| compound | melting point [°C], experimental |
|---|---|
| LiI | 469 |
| Pr2(MoO4)3 | 1045 |